Measured properties

Researchers measured PbTe (from measured sound speeds, 300 K) and found that its Young's modulus is 54 GPa. When Mg2Si is measured, the Young's modulus is 117 GPa. When Fe (quasi-isotropic, 298 K) is measured, the Young's modulus is 206 GPa. When PbTe (300 K) is measured, the Young's modulus is 54 GPa. Researchers measured SiC0.76N0.32 (amorphous, 293 K) and found that its Young's modulus is 350 GPa. Researchers measured Re (hcp) and found that its Young's modulus is 466 GPa. When ZrB2 (ceramic, hot-pressed commercial product, ZrB2 main component, density 5.80 g/cm3) is measured, the Young's modulus is 471 GPa. When Al2O3 (ceramic, sintered) is measured, the Young's modulus is 324 GPa. Researchers measured Pt (polycrystal, annealed at 700 C, 293 K) and found that its Young's modulus is 169 GPa. Researchers measured BeO (ceramic, sintered, approximately 5% porosity) and found that its Young's modulus is 310 GPa. Researchers measured SiC (ceramic, α, extrapolated to zero porosity) and found that its Young's modulus is 430 GPa. When Au (Fm-3m, fcc) is measured, the Young's modulus is 78 GPa. Researchers measured MgO (derived from single-crystal compliances, along [100], 298 K) and found that its Young's modulus is 248 GPa. When Ti0.86Si0.14N (film, PVD coating on cemented carbide, as-deposited, coating-only value) is measured, the Young's modulus is 500 GPa. When TaC (face centered cubic, 2473 K) is measured, the Young's modulus is 380 GPa. Researchers measured TiC and found that its Young's modulus is 446 GPa. Researchers measured UO2 (ceramic, density 10.37 g/cm3, 298 K) and found that its Young's modulus is 193 GPa. Researchers measured Al2O3 (ceramic, 298 K) and found that its Young's modulus is 392 GPa. When Ni (bulk material) is measured, the Young's modulus is 210 GPa. When Cu (293 K) is measured, the Young's modulus is 130 GPa. When Ti3SiC2 (polycrystal, 298 K) is measured, the Young's modulus is 343 GPa. Researchers measured Cu0.7Zn0.3 (70Cu-30Zn brass, 293 K) and found that its Young's modulus is 101 GPa. When MgCaSrYbZn0.5Cu0.5 (amorphous) is measured, the Young's modulus is 24 GPa. Researchers measured Be (filament, 298 K) and found that its Young's modulus is 295 GPa. Researchers measured Cu (oxygen-free copper) and found that its Young's modulus is 115 GPa. Researchers measured Ni (298 K) and found that its Young's modulus is 190 GPa. When Fe (ingot iron) is measured, the Young's modulus is 207 GPa. When B4C (rhombohedral, 293 K) is measured, the Young's modulus is 441 GPa. Researchers measured Pd77.5Cu6Si16.5 (amorphous) and found that its Young's modulus is 93 GPa. When Fe (along [100]) is measured, the Young's modulus is 131 GPa. Researchers measured Al87Fe6.7Ce6.3 (amorphous) and found that its Young's modulus is 59 GPa. When Be (polycrystal, I-70A grade, slight BeO content) is measured, the Young's modulus is 289 GPa.